Measured properties

SiC (P63mc, 4H, donor, c-site, for N, 4 K) | measured | defect level below the conduction band 124 meV
Si (double donor, +/2+, isolated tetrahedral, 1s(A1) ground state, for Te) | measured | defect level below the conduction band 411 meV
Ge (donor, for Li) | measured | defect level below the conduction band 10 meV
GaAs (F-43m, zincblende, donor, As site, 1s ground state, for S) | measured | defect level below the conduction band 5.9 meV
SiC (6H, donor, cubic site, for P) | measured | defect level below the conduction band 110 meV
GaAs (donor, for Ge) | measured | defect level below the conduction band 5.9 meV
Ge (donor, ground state 1s(A1), for P) | measured | defect level below the conduction band 13 meV
SiC (P63mc, 4H, donor, cubic-like site, for N) | measured | defect level below the conduction band 100 meV
InP (donor, for Te) | measured | defect level below the conduction band 8 meV
ZnSe (donor, for Ga) | measured | defect level below the conduction band 27 meV
CdS (donor, S site, for F) | measured | defect level below the conduction band 35 meV
Ge (donor, ground state A1, for As) | measured | defect level below the conduction band 14 meV